[experimental] InAs0.64Sb0.36 (polycrystal, 3.4e+16 carriers per cm³, macrocrystalline, zone refined, 300 K): electron mobility = 19800 cm²/(V s)
[experimental] GaAs (film, 4.5e+18 carriers per cm³, n-type, Si-doped, MBE-grown, delta-doped surface layer etched off, Hall): electron mobility = 1352 cm²/(V s)
[experimental] InP (doped n-type, majority carriers, 298 K): electron mobility = 3200 cm²/(V s)
[experimental] Al0.31Ga0.69N (film, 3.6e+18 carriers per cm³, undoped, n-type, before hydrogen plasma treatment): electron mobility = 5.2 cm²/(V s)
[experimental] Hg0.82Cd0.18Te (1e+15 carriers per cm³, n-type, low temperature, approximate): electron mobility = 300000 cm²/(V s)
[experimental] GaSb (bulk, undoped, 298 K): electron mobility = 6000 cm²/(V s)
[experimental] Li: electron mobility = 19 cm²/(V s)
[experimental] GaAs (low doping, low electric field, 300 K): electron mobility = 8500 cm²/(V s)
[experimental] Ga2O3 (film, 7.5e+19 carriers per cm³, β, Si-doped, homoepitaxial PLD film on (010) substrate, Hall): electron mobility = 26.9 cm²/(V s)
[experimental] GaAs (n-type, ND 4.3e13, NA 2.5e13 cm-3, 77 K): electron mobility = 180000 cm²/(V s)
[experimental] Ga0.441In0.559As (film, 2.8e+15 carriers per cm³, nominally undoped, n-type, epitaxial on InP, Hall, 300 K): electron mobility = 9300 cm²/(V s)
[experimental] Ga0.40In0.60P0.15As0.85 (F-43m, zincblende, n-type, donor density 1e16 cm-3, 300 K): electron mobility = 7700 cm²/(V s)
[experimental] HgS (sphalerite, 298 K): electron mobility = 250 cm²/(V s)
[experimental] TiO2 (P42/mnm, rutile, along c, 298 K): electron mobility = 1 cm²/(V s)
[experimental] Mg2Si (298 K): electron mobility = 400 cm²/(V s)
[experimental] Si: electron mobility = 1430 cm²/(V s)
[experimental] ZnS (P63mc, wurtzite, in the basal plane, drift): electron mobility = 280 cm²/(V s)
[experimental] Pt (Hall): electron mobility = 1.7 cm²/(V s)
[experimental] Si (2e+16 carriers per cm³, majority carriers, n-type Czochralski, dopant-compensated): electron mobility = 747 cm²/(V s)
[experimental] GaAs (1e+17 carriers per cm³, doping level 1e17 cm-3): electron mobility = 4300 cm²/(V s)
[experimental] CdS (film, 4.6e+11 carriers per cm³, cubic, n-type, polycrystalline 150 nm film, annealed at 300 C, Hall, 298 K): electron mobility = 405.6 cm²/(V s)
[experimental] InAs (F-43m, sphalerite, 298 K): electron mobility = 33000 cm²/(V s)
[experimental] C (Fd-3m, diamond, drift, 298 K): electron mobility = 2400 cm²/(V s)
[experimental] Hg0.8Cd0.2Te (2e+16 carriers per cm³, n-type, annealed in Hg vapour, nominal composition, Hall, 77 K): electron mobility = 140000 cm²/(V s)
[experimental] C36Cs (average carrier mobility, donor graphite intercalation compound, in the basal plane, 77 K): electron mobility = 1800 cm²/(V s)
[experimental] CdS (7.8e+18 carriers per cm³, n-type, Ga-doped, Hall, 298 K): electron mobility = 229 cm²/(V s)
[experimental] ZnO (film, 6e+17 carriers per cm³, wurtzite, n-type, hydrothermal epitaxial film on mica, oxygen-grown seeds, Hall, 298 K): electron mobility = 11.55 cm²/(V s)
[experimental] SnO2 (film, 1.9e+13 carriers per cm³, pulsed laser deposited at 10 Pa oxygen): electron mobility = 35.3 cm²/(V s)
[experimental] InP (semi-insulating, Fe-doped, annealed 48 h at 750 C in P, Hall): electron mobility = 1650 cm²/(V s)
[experimental] Bi40Te58.5Se1.5 (4.3e+19 carriers per cm³, n-type, in the basal plane, Hall, 300 K): electron mobility = 150 cm²/(V s)
[experimental] HgSe (8.5e+17 carriers per cm³, Hall, 4.2 K): electron mobility = 49200 cm²/(V s)
[experimental] Ga2O3 (C2/m, film, 2.5e+16 carriers per cm³, β, n-type, Si doped, homoepitaxial (010) MOCVD, Hall): electron mobility = 184 cm²/(V s)